Values from experiment

SrFe2As2 (approximate, coincides with structural transition) by measurement -> Néel temperature 200 K